Values from experiment

Researchers measured RbCl (Fm-3m, rock salt, Hill average from single-crystal stiffnesses, 295 K) and found that its shear modulus is 7.63 GPa.
Researchers measured Fe (minor C, Si, Mn, 0.27% Ni impurities, 298 K) and found that its shear modulus is 80.41 GPa.